[experimental] KMo6S8 (R-3, Chevrel): superconducting temperature = 2.9 K
[experimental] YNi2B2C (body-centred tetragonal): superconducting temperature = 15.5 K
[experimental] Cu2Ba2Ca3Cu4O12 (Cu-2234, highest reported, ideal formula): superconducting temperature = 113 K
[experimental] Rh0.02U0.98: superconducting temperature = 0.96 K